{"formula": "CaWO4 (tetragonal, Hill average of measured adiabatic single-crystal elastic constants, elastic, 293 K)", "source": "measured", "Debye temperature [K]": 349}
{"formula": "Nb0.6Pd0.4 (P42/mnm, σ)", "source": "measured", "Debye temperature [K]": 293}
{"formula": "Co2SiO4 (derived from measured elastic moduli at T, elastic, 700 K)", "source": "measured", "Debye temperature [K]": 538}
{"formula": "Ba8Ag4.1Ge41.4", "source": "measured", "Debye temperature [K]": 202}
{"formula": "Hg (rhombohedral, from specific heat between θ/2 and θ, calorimetric)", "source": "measured", "Debye temperature [K]": 110}
{"formula": "Zn (from low-temperature heat capacity, calorimetric)", "source": "measured", "Debye temperature [K]": 327}
{"formula": "SiC (3C)", "source": "measured", "Debye temperature [K]": 1200}
{"formula": "Ag (computed from measured sound speeds, elastic)", "source": "measured", "Debye temperature [K]": 210}
{"formula": "Rb (determined at low temperature)", "source": "measured", "Debye temperature [K]": 56}
{"formula": "Bi2Te2.7Se0.3 (polycrystal, nominal composition, Te-deficient, n-type, elastic)", "source": "measured", "Debye temperature [K]": 155}
{"formula": "Fe (bcc)", "source": "measured", "Debye temperature [K]": 467}
{"formula": "H2 (solid, para-hydrogen; from measurements near half the Debye temperature)", "source": "measured", "Debye temperature [K]": 115}
{"formula": "Nb0.25Zr0.75 (polycrystal, arc-melted, annealed at 1000 C, calorimetric)", "source": "measured", "Debye temperature [K]": 183}
{"formula": "Cd (best fit of Debye curve to heat capacity over the range, calorimetric, 50 to 380 K)", "source": "measured", "Debye temperature [K]": 168}
{"formula": "As (from heat capacity at T near half the Debye temperature, calorimetric)", "source": "measured", "Debye temperature [K]": 275}
{"formula": "Mo0.61C0.39 (polycrystal, eta-MoC1-x, hexagonal, computed per mole of Mo atoms, not per all atoms, calorimetric)", "source": "measured", "Debye temperature [K]": 536}
{"formula": "Mo (from specific heat near T = half the Debye temperature, calorimetric)", "source": "measured", "Debye temperature [K]": 375}
{"formula": "Na (best overall fit to heat capacity data, calorimetric)", "source": "measured", "Debye temperature [K]": 158}
{"formula": "Y (α, at 0 K, elastic)", "source": "measured", "Debye temperature [K]": 258}
{"formula": "CaF2 (measured at about half the Debye temperature)", "source": "measured", "Debye temperature [K]": 510}
{"formula": "Ni", "source": "measured", "Debye temperature [K]": 453}
{"formula": "Tb (elastic, 298 K)", "source": "measured", "Debye temperature [K]": 174}
{"formula": "MnO (Fm-3m, rock salt, Hill average from single-crystal constants, elastic, 296 K)", "source": "measured", "Debye temperature [K]": 534}
{"formula": "Ta (bcc, calorimetric, 298 K)", "source": "measured", "Debye temperature [K]": 225}